According to lab measurements, ZrC (congruent) has a melting point of 3530 °C.

According to lab measurements, B2O3 (crystalline) has a melting point of 450 °C.

In the laboratory, K0.66Sn4.82Bi11.18Se22 (congruent) shows a melting point of 680 °C.

In the laboratory, Cu2FeGeS4 (congruent) shows a melting point of 990 °C.

In the laboratory, Tl4GeSe4 (congruent) shows a melting point of 382 °C.

According to lab measurements, Cu2GeS3 (incongruent) has a melting point of 940 °C.

In the laboratory, La2O2S shows a melting point of 1940 °C.

According to lab measurements, IF5 has a melting point of 9.4 °C.

According to lab measurements, InP (congruent, under 2.75 MPa vapour pressure) has a melting point of 1062 °C.

In the laboratory, Rb4Ge4Se12 (congruent) shows a melting point of 345 °C.

According to lab measurements, AgI has a melting point of 558 °C.

In the laboratory, P2Cl4 shows a melting point of -28 °C.

According to lab measurements, FCN has a melting point of -82 °C.

In the laboratory, Cs2CrO4 shows a melting point of 956 °C.